- KBr (at 4260 nm, 293 K): refractive index (measured) 1.5
- Cs2Pt(CN)6 (middle principal value): refractive index (measured) 1.6
- KNbO3 (at 1064.2 nm, point group mm2, least principal value): refractive index (measured) 2.1
- CaB2O2(OH)4 (C2/c, at 589 nm, vimsite, greatest principal value): refractive index (measured) 1.6
- BeSO4(H2O)4 (at 415.4 nm, in the basal plane, 298 K): refractive index (measured) 1.5
- CaAl2Si2O8 (P21212, at 589 nm, orthorhombic, greatest principal value): refractive index (measured) 1.6
- Al (at 1060 nm, 298 K): refractive index (measured) 1.8
- ZrO2 (film, deposited on substrate at 350 C): refractive index (measured) 2